Experimental results

TeI4 (298 K) | experimental | formation enthalpy -41 kJ/mol
CdCO3 | experimental | formation enthalpy -751 kJ/mol
Na2S2O3 (298 K) | experimental | formation enthalpy -1120 kJ/mol
ZnS (298 K) | experimental | formation enthalpy -205 kJ/mol
CrI2 (298 K) | experimental | formation enthalpy -158 kJ/mol
XeF2 (solid, 298 K) | experimental | formation enthalpy -164 kJ/mol
KMnO4 (298.15 K) | experimental | formation enthalpy -837 kJ/mol
Zn3P2 (298 K) | experimental | formation enthalpy -168 kJ/mol
NaF (298 K) | experimental | formation enthalpy -577 kJ/mol
FeSi | experimental | formation enthalpy -74 kJ/mol
As2Se3 (before later revision of AsF5 formation enthalpy, 298.15 K) | experimental | formation enthalpy -86 kJ/mol
La2(SO4)3 (298 K) | experimental | formation enthalpy -3940 kJ/mol
Al2S3 (α, 298 K) | experimental | formation enthalpy -724 kJ/mol
InN (P63mc, wurtzite, 298 K) | experimental | formation enthalpy -18 kJ/mol
TiBr4 (cubic) | experimental | formation enthalpy -619 kJ/mol
TiNi (Pm-3m, B2) | experimental | formation enthalpy -67 kJ/mol
AlCl3 (hexagonal, 298 K) | experimental | formation enthalpy -704 kJ/mol
ThS (298 K) | experimental | formation enthalpy -400 kJ/mol
Ba(H2PO2)2(H2O) (298 K) | experimental | formation enthalpy -2060 kJ/mol
LiF (Fm-3m, NaCl type) | experimental | formation enthalpy -620 kJ/mol
MnCl2 (298 K) | experimental | formation enthalpy -482 kJ/mol
Co(OH)2 (pink precipitate, 298 K) | experimental | formation enthalpy -540 kJ/mol
FeAl2O4 (cubic, 298 K) | experimental | formation enthalpy -1970 kJ/mol
NH4NO3 (ammonia niter, 298 K) | experimental | formation enthalpy -365 kJ/mol
Fe3C (α, 298 K) | experimental | formation enthalpy 25 kJ/mol
Sb2O3 (cubic, 298 K) | experimental | formation enthalpy -711 kJ/mol
AuSn (P63/mmc, NiAs type, 298 K) | experimental | formation enthalpy -30 kJ/mol
MgSeO4(H2O)1 (298 K) | experimental | formation enthalpy -1290 kJ/mol
Cu3TlS2 (298 K) | experimental | formation enthalpy -146 kJ/mol
ScNi (298 K) | experimental | formation enthalpy -89 kJ/mol
NiAl | experimental | formation enthalpy -120 kJ/mol
KSCN (298 K) | experimental | formation enthalpy -203 kJ/mol